Reported measurements

SrMoO3 (cubic perovskite) by measurement -> unit cell a = 3.975 Å
Bi23.6Co1.8O40 (I23, powder, gamma-Bi2O3 type (bcc), oxygen content nominal, 40-delta with delta undetermined) by measurement -> unit cell a = 10.217 Å
Co9S8 (Fm-3m, cubic) by measurement -> unit cell a = 9.907 Å
CuFe2(SO4)4(H2O)6 (ransomite) by measurement -> unit cell a = 4.811 Å, b = 16.217 Å, c = 10.403 Å
Sr5(PO4)3OH (apatite) by measurement -> unit cell c = 7.28 Å
V (Im-3m, bcc, sheet from iodide process) by measurement -> unit cell a = 3.025 Å
Ca3Ga4O9 by measurement -> unit cell a = 14.358 Å, b = 16.825 Å, c = 5.321 Å
NiSeO4(H2O) by measurement -> unit cell a = 7.534 Å, b = 7.951 Å, c = 6.975 Å
NaCa2B9O14(OH)4(H2O)2 (studenitsite) by measurement -> unit cell a = 11.499 Å, b = 12.588 Å, c = 10.53 Å
Tl2SrFe(NO2)6 by measurement -> unit cell a = 10.4 Å
S (β (monoclinic S8)) by measurement -> unit cell a = 11.02 Å, b = 10.96 Å, c = 10.9 Å
Ba(UO2)2(PO4)2(H2O)6 (meta-uranocircite, monoclinic, unique axis c) by measurement -> unit cell a = 9.789 Å, b = 9.882 Å, c = 16.868 Å
Eu1.85Ce0.15CuO4 (I4/mmm, ceramic, T', sintered 1100 C, argon annealed 885 C) by measurement -> unit cell a = 3.905 Å, c = 11.848 Å
Ga (α) by measurement -> unit cell a = 4.516 Å, b = 4.49 Å, c = 7.663 Å
KF (Fm-3m, NaCl type, derived from density with Avogadro number 6.2e23) by measurement -> unit cell a = 5.31 Å
Ca3In2As4 by measurement -> unit cell a = 16.212 Å, b = 6.595 Å, c = 4.306 Å
Cu2Te (β, hexagonal) by measurement -> unit cell a = 4.23 Å, c = 7.27 Å
AgI (cF8) by measurement -> unit cell a = 6.47 Å
Nb2N (P-31m, β) by measurement -> unit cell a = 5.267 Å, c = 4.988 Å
Ac2O3 (hexagonal) by measurement -> unit cell a = 4.078 Å
Co3C (Fe3C type) by measurement -> unit cell a = 4.483 Å, b = 5.033 Å, c = 6.731 Å
Nb3Ir (Pm-3n, A15) by measurement -> unit cell a = 5.134 Å
V2GeC (P63/mmc, H-phase) by measurement -> unit cell a = 3 Å, c = 12.25 Å
Cr3Ni2SiC (cubic) by measurement -> unit cell a = 10.628 Å
Cu2ZnSnS4 (tetragonal) by measurement -> unit cell c = 10.838 Å
CsPbBr3 (perovskite, high-temperature form) by measurement -> unit cell a = 5.874 Å
AlPO4 (orthorhombic (pseudotetragonal)) by measurement -> unit cell a = 7.078 Å
NaLaS2 (Fm-3m, NaCl type, cations statistically distributed) by measurement -> unit cell a = 5.881 Å
CaTiO3 (orthorhombic perovskite) by measurement -> unit cell a = 5.38 Å, b = 5.442 Å, c = 7.64 Å
K(Cr0.5Na0.5)F3 (perovskite) by measurement -> unit cell a = 8.266 Å
Th2N3 (P-3m1, hexagonal, La2O3 type) by measurement -> unit cell a = 3.88 Å, c = 6.18 Å
VS (hP4) by measurement -> unit cell a = 3.35 Å